Values from experiment

Q: What volume thermal expansion coefficient has been measured for VO2 (P42/mnm, rutile, 353 K)?
A: 38 10⁻⁶/K.

Task: give the experimental result for HfW2O8 (cubic, from lattice parameter, 91 K).
Answer: volume thermal expansion coefficient -31 10⁻⁶/K

Task: give the experimental result for Al2SiO5 (kyanite).
Answer: volume thermal expansion coefficient 27 10⁻⁶/K

Task: give the experimental result for Mo (three times linear coefficient).
Answer: volume thermal expansion coefficient 15 10⁻⁶/K

Task: give the experimental result for CaMgSi2O6 (C2/c, diopside).
Answer: volume thermal expansion coefficient 34 10⁻⁶/K

Q: What volume thermal expansion coefficient has been measured for SiO2 (quartz)?
A: 39 10⁻⁶/K.

Task: give the experimental result for C60 (fcc fullerite).
Answer: volume thermal expansion coefficient 62 10⁻⁶/K

Q: What volume thermal expansion coefficient has been measured for BeO?
A: 18 10⁻⁶/K.

Task: give the experimental result for AlPO4 (α-quartz type, 298 K).
Answer: volume thermal expansion coefficient 42 10⁻⁶/K

Task: give the experimental result for Mg2SiO4 (Pnma, α (olivine)).
Answer: volume thermal expansion coefficient 37 10⁻⁶/K

Task: give the experimental result for Na (bcc, solid near melting point).
Answer: volume thermal expansion coefficient 220 10⁻⁶/K

Task: give the experimental result for RbF (fcc, 298 K).
Answer: volume thermal expansion coefficient 102 10⁻⁶/K